Values from experiment

ZnS (cubic cell) was studied experimentally, and its unit cell equals a = 5.41 Å. As measured, CdS (film, cubic, nanocrystalline, 20 nm crystallites, 298 K) is found to have a unit cell of a = 5.81 Å. Ca3TeO6 was studied experimentally, and its unit cell equals a = 5.573 Å, b = 5.796 Å, c = 8.011 Å. Fe3SnC (cubic, fcc metal sublattice with interstitial C) was studied experimentally, and its unit cell equals a = 3.86 Å.